Laboratory data

compound & method & core-level binding energy [eV] \\
\hline
Si (2p, n-type, 2e19 cm-3 P, relative to Fermi level, for Si) & experiment & 100 \\
Ni0.5Mg0.5Fe2O4 (spinel, 2p1/2, for Ni) & experiment & 874.3 \\
PdCl2 (Pd 3d5/2, referenced to Pd metal at 335.5 eV, for Pd) & experiment & 338.2 \\
Si ((100) face, 2p3/2, for Si) & experiment & 99.69 \\
SiO2 (amorphous, film, O 1s, as received, referenced to C 1s at 284.6 eV, for O) & experiment & 532.6 \\
Cd (Cd 3d5/2, sputter-cleaned, for Cd) & experiment & 404.9 \\
PrBa0.5Sr0.5Co2O5 (Pm-3m, cubic perovskite, 2p1/2, Co4+ component; oxygen content 5+delta; one value for Ba-deficient series x=0-0.08, for Co) & experiment & 796.5 \\
Ni (2p3/2 (L3), for Ni) & experiment & 853 \\
Na2SO4 (2p, for S) & experiment & 168.8 \\
TiC (1s, for C) & experiment & 281.6 \\
K3Co(CN)6 (2p3/2, for Co) & experiment & 782 \\
Te (4p3/2, for Te) & experiment & 103.3 \\
La0.95Ce0.05MnO3 (powder, perovskite, Mn 2p, lowest of three fitted components; nominal composition, A-site deficient, for Mn) & experiment & 641.6 \\
WO3 (film, monoclinic, W 4f7/2, nanosheet film decorated with Au nanoparticles, for W) & experiment & 35.7 \\
C3N4 (powder, graphitic (g-C3N4), 1s, N-C-N carbon, C-C reference peak at 284.8 eV, for C) & experiment & 288.39 \\
WO3 (W 4f7/2, for W) & experiment & 35 \\
Pt0.6Au0.4 (4d5/2, for Pt) & experiment & 314.1 \\
Pb2P2S6 (2p3/2, C 1s at 285.0 eV, for S) & experiment & 161.8 \\
MoSi2 (Si 2p, for Si) & experiment & 99.36 \\
As (2p1/2, relative to valence band top, for As) & experiment & 1359.1 \\
BiOCl (P4/nmm, powder, tetragonal, 2p3/2, for Cl) & experiment & 198.29 \\
MnO2 (γ, 2p3/2, for Mn) & experiment & 642.2 \\
NiSO4 (1s, C 1s = 285.0 eV reference, for O) & experiment & 532.4 \\
Ce (4p3/2, for Ce) & experiment & 208 \\
RuO2 (rutile, 3d5/2, bulk component, for Ru) & experiment & 280.75 \\
Y0.90Ca0.10MnO3 (3d5/2, C 1s at 284.8 eV, for Y) & experiment & 156.6 \\
NaCl (1s, C 1s = 285.0 eV reference, for Na) & experiment & 1071.8 \\
Ca2GaTaO6 (powder, 1s, lattice oxygen, 0.03 Sm3+ doped, C 1s at 284.6 eV, for O) & experiment & 530.47 \\
Ti3SiC2 (2p, for Ti) & experiment & 454.9 \\
PdF2 (cubic (fluorite-type), 3d3/2, for Pd) & experiment & 343.2 \\
PbO (film, Pb 4f7/2, interfacial component at PbI2/NiO, for Pb) & experiment & 137.8 \\
Co3O4 (Co 2p3/2, for Co) & experiment & 779.8 \\